Laboratory data

| composition | linear thermal expansion coefficient [10⁻⁶/K], lab-measured |
|---|---|
| Al (Fm-3m, fcc, 303 to 573 K) | 24.9 |